composition	magnetic anisotropy constant (measured) [MJ/m³]
Co0.03Ni0.97 (293 K)	-0.001
Fe3O4 (magnetite)	-0.0126
Fe0.25Co0.25Ni0.5 (293 K)	0.0004
Mn0.50Fe2.50O4 (298 K)	-0.0016
Fe0.1Ni0.9 (K1, 473 K)	-0.0002
Ni49.7Mn29.3Ga21.0 (NM martensite, nominal ingot composition, actual varies along ingot; easy plane, hard axis)	-0.217
Co0.8Fe2.2O4 (Fd-3m, spinel, quenched in air from 400 C, 293 K)	0.39
Fe2.990O4 (K1, 200 K)	-0.0144
Y2Co14B (effective K1, 298 K)	-1.4
FePd (P4/mmm, L1_0, uniaxial Ku, 300 K)	1.8
Fe (K1, with K2 taken as 0, 298 K)	0.0436
Mn0.92Co0.09Fe1.99O4 (295 K)	0.00373
Ho (low temperature)	-22
Fe2O3 (α, 298 K)	-0.007
Sm2Fe17C2.2 (K1, easy-axis, 298 K)	7.4
Co (P63/mmc, hcp, uniaxial Ku)	0.5